Experimental results

Au0.8Cu0.2 (Fm-3m, A1, adiabatic, 298 K) by measurement -> elastic constant C11 191 GPa
InAs (cubic, adiabatic, 298 K) by measurement -> elastic constant C11 83 GPa
Pb (isothermal, 293 K) by measurement -> elastic constant C11 49 GPa
Fe by measurement -> elastic constant C11 231 GPa
Mg by measurement -> elastic constant C11 63 GPa
EuB6 (200 K) by measurement -> elastic constant C11 415 GPa
Mo (adiabatic, 300 K) by measurement -> elastic constant C11 470 GPa
KBr (295 K) by measurement -> elastic constant C11 35 GPa
Cu3Au by measurement -> elastic constant C11 191 GPa
TlBr0.6I0.4 (298 K) by measurement -> elastic constant C11 36 GPa
AlN (P63mc, wurtzite, 300 K) by measurement -> elastic constant C11 410 GPa
Ag3AsS3 (R3c, proustite, 298 K) by measurement -> elastic constant C11 60 GPa